{"formula": "LiH (polycrystal, pressed sample, 95% pure, in hydrogen, 323 K)", "source": "experimental", "thermal conductivity [W/(m K)]": 6.91}
{"formula": "Rh (1200 K)", "source": "experimental", "thermal conductivity [W/(m K)]": 116}